Reported measurements

KCl was studied experimentally, and its Schottky defect formation energy equals 55 kcal/mol.